Measured properties

GeSe2 (amorphous, Tauc gap, 298 K) by measurement -> optical gap 2.18 eV
TiO2 (I41/amd, film, anatase, indirect, MOCVD film on Pt, photocurrent spectroscopy) by measurement -> optical gap 3.2 eV
ZnO (film, hexagonal, from (alpha h nu)^2 plot, spin-coated, annealed 300-400 C, transmittance) by measurement -> optical gap 3.3 eV
TeI (α, allowed transition, optical absorption, 300 K) by measurement -> optical gap 1.32 eV
AgInTe2 by measurement -> optical gap 0.96 eV
Fe0.14ZrSe2 (film, direct; film contains minor FeSe and ZrO2, Tauc plot) by measurement -> optical gap 1.72 eV
CaFe2O4 by measurement -> optical gap 1.82 eV
AlN (P63mc, wurtzite, A/C exciton edge, not the smallest gap, optical absorption, 5 K) by measurement -> optical gap 6.28 eV
C60 (fcc, optical absorption edge) by measurement -> optical gap 1.7 eV
ZnO (approximate) by measurement -> optical gap 3.3 eV
TiO2 (film, sprayed at 200 C, amorphous as deposited) by measurement -> optical gap 3.52 eV
Cu2O by measurement -> optical gap 2.2 eV